{"formula": "CsPbBi3Se6 (α, orthorhombic, calculated from lattice parameters)", "source": "measured", "density [g/cm³]": 6.991}
{"formula": "Be3Al2Si6O18 (beryl, natural red gem)", "source": "measured", "density [g/cm³]": 2.68}
{"formula": "Fe0.9Ge0.1 (α solid solution, heat treated at 1000 C)", "source": "measured", "density [g/cm³]": 7.97}
{"formula": "Pb4FeSb6S14 (jamesonite, natural mineral, given as specific gravity)", "source": "measured", "density [g/cm³]": 5.8}